Reported measurements

- YBa2Cu4O8 (Cmmm, Y124, bulk, synthesised at high oxygen pressure): superconducting temperature (experimental) 81 K
- La0.8K0.2O0.8F0.2FeAs: superconducting temperature (experimental) 28.5 K
- Cr11Mo29W12Re35Ru13C20 (β-Mn type): superconducting temperature (experimental) 3.83 K
- NbN (film, nominal value): superconducting temperature (experimental) 16 K
- In0.98Pb0.02 (mean free path 145 nm): superconducting temperature (experimental) 3.477 K
- Ti0.99965Fe0.00035 (α (hcp), onset of transition, annealed equilibrium alpha phase): superconducting temperature (experimental) 0.44 K
- TiO (Fm-3m, NaCl type): superconducting temperature (experimental) 0.6 K
- ZrV2: superconducting temperature (experimental) 8.8 K
- Cd (film, highest value, enhanced by optimised thin-film deposition): superconducting temperature (experimental) 0.91 K
- RhHf2: superconducting temperature (experimental) 1.98 K
- Nb3Au (Pm-3n, A15, highest reported): superconducting temperature (experimental) 11.5 K
- NbSe2 (C27): superconducting temperature (experimental) 7 K
- MgB2 (film, onset, disordered granular film with reduced Tc): superconducting temperature (experimental) 35 K
- Lu(Ni0.97Co0.03)2B2C: superconducting temperature (experimental) 14.1 K
- Zn: superconducting temperature (experimental) 0.88 K
- Ta3Pb: superconducting temperature (experimental) 16 K